Laboratory data

Q: What thermal conductivity has been measured for La (purest specimen, impurity-sensitive, 4.2 K)?
A: 9 W/(m K).

Task: give the experimental result for Pt (approximate, near room temperature, 298 K).
Answer: thermal conductivity 70 W/(m K)

Q: What thermal conductivity has been measured for Si (293 K)?
A: 130 W/(m K).

Q: What thermal conductivity has been measured for As (smoothed by polynomial fit in temperature, 200 K)?
A: 68 W/(m K).

Q: What thermal conductivity has been measured for C (graphite, pyrolytic, along c, 400 K)?
A: 7 W/(m K).

Q: What thermal conductivity has been measured for Cu0.686Zn0.314 (approximate, alloy composition given in wt%, 77 K)?
A: 48 W/(m K).

Task: give the experimental result for NaCl (kitchen salt crystals, 293.15 K).
Answer: thermal conductivity 7 W/(m K)

Task: give the experimental result for YBa2Cu3O7 (ceramic, sintered, 110 K).
Answer: thermal conductivity 5 W/(m K)

Task: give the experimental result for UO2 (O/U 2.00, 5.3% porosity, 670 K).
Answer: thermal conductivity 5.4 W/(m K)

Q: What thermal conductivity has been measured for Mo (2600 K)?
A: 93 W/(m K).

Task: give the experimental result for Pt (100 K).
Answer: thermal conductivity 85 W/(m K)

Task: give the experimental result for Pb0.98Na0.02Te(MgTe)0.01 (lattice part, 298 K).
Answer: thermal conductivity 2.6 W/(m K)